Laboratory data

Fe (volume diffusion, 0-0.04% B, for B, 1223 to 1573 K) | experimental | diffusion prefactor D0 0.002 cm²/s
PbSe (for Sb, 923 to 1123 K) | experimental | diffusion prefactor D0 0.34 cm²/s
V (Im-3m, bcc, for V) | experimental | diffusion prefactor D0 0.014 cm²/s
Au (bulk self-diffusion, from surface step fluctuations, for Au) | experimental | diffusion prefactor D0 0.06 cm²/s